Laboratory data

| formula | static permittivity, measured |
|---|---|
| BeO (beryllia substrate) | 6.6 |
| GaAs (at 1 MHz, 298 K) | 13.13 |
| HgSe (F-43m, zincblende, 298 K) | 25 |
| InP (table mostly at 300 K) | 12.37 |
| Pr2O3 (amorphous, film, thick film) | 15.2 |
| Na0.49Bi0.49Ba0.02TiO3 (rhombohedral perovskite, unpoled, at 10 kHz, pseudocubic axes, along [001], 298 K) | 770 |
| CsI | 6.59 |
| Al2O3 (ceramic, 99.6% alumina) | 10 |